Experimental results

Measurements on Co (β, 1023 K) yield a linear thermal expansion coefficient of 16.8 10⁻⁶/K. By experiment, one obtains for BaTiO3 (rhombohedral, pseudocubic cell axis, along c, 113 to 174 K) a linear thermal expansion coefficient of 8.2 10⁻⁶/K. By experiment, one obtains for Ba2NaNb5O15 (along a, 673 to 723 K) a linear thermal expansion coefficient of 8.3 10⁻⁶/K. By experiment, one obtains for Ti4AlN3 (along c) a linear thermal expansion coefficient of 8.8 10⁻⁶/K. By experiment, one obtains for FeMnSiO4 (olivine, along a, 293 to 1273 K) a linear thermal expansion coefficient of 9.5 10⁻⁶/K. By experiment, one obtains for Al2O3 (α, along c, 298 K) a linear thermal expansion coefficient of 6.7 10⁻⁶/K. By experiment, one obtains for MgTi2O5 (pseudobrookite, along b) a linear thermal expansion coefficient of 12 10⁻⁶/K. By experiment, one obtains for CaF2 (approximate) a linear thermal expansion coefficient of 19 10⁻⁶/K. By experiment, one obtains for Lu (along c, 300.8 K) a linear thermal expansion coefficient of 20.01 10⁻⁶/K. Measurements on Th yield a linear thermal expansion coefficient of 12.5 10⁻⁶/K. By experiment, one obtains for ZnSe (CVD material) a linear thermal expansion coefficient of 8 10⁻⁶/K. Measurements on TiN (cubic) yield a linear thermal expansion coefficient of 9.3 10⁻⁶/K.